| Compound | E_g (eV) |
|---|---|
| SrZnSnSe4 | 2.14 |
| Tl2GeSe3 | 1.7 |